Reported measurements

Researchers measured InAs (F-43m, zincblende, direct, extrapolated to 0 K, 0 K) and found that its band gap is 0.4 eV.
When InP (zincblende, direct, 0 K) is measured, the band gap is 1.4 eV.
Researchers measured WSi2 (film, hexagonal, thermal gap from intrinsic region above 800 K, metastable phase, sheet resistivity vs temperature) and found that its band gap is 0.4 eV.
Researchers measured ZnS (crystalline) and found that its band gap is 3.7 eV.
Researchers measured Sb2Te3 (approximate value, p-type) and found that its band gap is 0.3 eV.
When CdS (direct, bulk value) is measured, the band gap is 2.4 eV.
When TlSn2I5 is measured, the band gap is 2.1 eV.
Researchers measured B (298 K) and found that its band gap is 1.6 eV.
When AlP (F-43m, zincblende, indirect, 300 K) is measured, the band gap is 2.5 eV.
Researchers measured Ga2O3 (C2/m, β, indirect, undoped, (001) crystal, polarized transmittance, 298 K) and found that its band gap is 4.5 eV.
When PbS (Fm-3m, rock salt) is measured, the band gap is 0.4 eV.
Researchers measured Ga0.48In0.52Sb (ESR and optical, 300 K) and found that its band gap is 0.3 eV.